Reported measurements

compound & method & Debye temperature [K] \\
\hline
TiC (300 K) & experiment & 929 \\
InAs (F-43m, zincblende) & experiment & 262 \\
Nb (from measurements near half the Debye temperature) & experiment & 265 \\
Fe0.9934V0.0066 (minor C, Si, Mn, 0.27% Ni impurities, elastic, 298 K) & experiment & 475 \\
La (P63/mmc, α, double c.p.h., 298 K) & experiment & 135 \\
Sb (Debye fit where heat capacity is half the Dulong-Petit value, calorimetric) & experiment & 200 \\
Nb0.1Mo0.9 (Im-3m, bcc, calorimetric) & experiment & 487 \\
Ag (fcc, elastic, 0 K) & experiment & 226 \\
GaAs & experiment & 345 \\
Rb (calorimetric) & experiment & 52 \\
HCl (solid, from low-temperature heat capacity, calorimetric) & experiment & 128 \\
HfV2 (calorimetric) & experiment & 190 \\
Cu (elastic) & experiment & 329 \\
Nb (zero-temperature value, extrapolated from 4 K, elastic) & experiment & 277 \\
Ar (Fm-3m, fcc, 0 K) & experiment & 92 \\
CsI (elastic) & experiment & 115 \\
La1.85Ca0.15CuO4 (from T^3 term, calorimetric) & experiment & 450 \\
TaC (per gram-atom basis, average or preferred value, elastic) & experiment & 573 \\
Cl2 (solid, from specific heat at T near half the Debye temperature, calorimetric) & experiment & 115 \\
Al (fit where Cv is about half the Dulong-Petit value, calorimetric) & experiment & 394 \\
Fe2SiO4 (α, elastic, 298 K) & experiment & 512 \\
Na (P63/mmc, hcp, low-temperature limit, calorimetric) & experiment & 159 \\
KBr (measured at about half the Debye temperature) & experiment & 174 \\
Bi2Sr2CuO6 (calorimetric) & experiment & 195 \\
Sr8Ga16Ge30 (powder, clathrate, diffraction) & experiment & 313 \\
In (fitted where Cv is about half the Dulong-Petit value, calorimetric) & experiment & 129 \\
Hg (solid, Debye-function fit to heat capacity data, calorimetric) & experiment & 97 \\
Ag (high-temperature value, from about a third of theta to theta, resistivity) & experiment & 200 \\
LuB12 (diffraction) & experiment & 830 \\
BP (F-43m, zincblende) & experiment & 985 \\
Ag (representative value) & experiment & 215 \\
K (from specific heat between 1/3 and 2/3 of theta, calorimetric) & experiment & 99 \\